Gap
- Na8Pb2(Ge2S6)2: 2.43 eV
- Cr2Ge2Te6: 0.6 eV